Experiments find that ZrSiO4 (zircon, 298 to 1773 K) has a linear thermal expansion coefficient of 5.63 10⁻⁶/K. Experiment gives Yb2W3O12 (along a, 473 to 1073 K) a linear thermal expansion coefficient of -10.2 10⁻⁶/K. Experiment gives ZnS (multispectral-grade CVD, 373 K) a linear thermal expansion coefficient of 7 10⁻⁶/K. Experiments find that Y2Mo3O12 (powder, along c) has a linear thermal expansion coefficient of -9.456 10⁻⁶/K. Experiments find that V (Im-3m, bcc, 286 to 773 K) has a linear thermal expansion coefficient of 9.6 10⁻⁶/K. Experiments find that ThO2 has a linear thermal expansion coefficient of 10 10⁻⁶/K. Experiments find that Cu (1300 K) has a linear thermal expansion coefficient of 25.8 10⁻⁶/K. Experiment gives Si3N4 (ceramic, sintered, typical of literature values, 293 to 1273 K) a linear thermal expansion coefficient of 3.5 10⁻⁶/K. Experiments find that Mg0.9Fe0.1SiO3 (perovskite, along b, 100 to 250 K) has a linear thermal expansion coefficient of 5.2 10⁻⁶/K. Experiment gives Al2O3 (ceramic, dense, 99.5% Al2O3, 298 to 973 K) a linear thermal expansion coefficient of 7.7 10⁻⁶/K. Experiments find that Tl (in the basal plane, 4 K) has a linear thermal expansion coefficient of 0.6 10⁻⁶/K. Experiment gives Fe2O3 (R-3c, corundum type, mean coefficient on heating, labelled alpha-1000; bulk linear, not along one axis) a linear thermal expansion coefficient of 10.3 10⁻⁶/K. Experiments find that Al23O27N5 (Fd-3m, ceramic, spinel (gamma-AlON), 303 to 473 K) has a linear thermal expansion coefficient of 5.8 10⁻⁶/K. Experiment gives AlN (ceramic) a linear thermal expansion coefficient of 4.63 10⁻⁶/K. Experiment gives Al2O3 (film, thermally grown oxide on bond coat, 293 to 1273 K) a linear thermal expansion coefficient of 8 10⁻⁶/K. Experiment gives Mg0.7Zn0.3 (amorphous, melt-quenched metallic glass, 298 K) a linear thermal expansion coefficient of 25.5 10⁻⁶/K.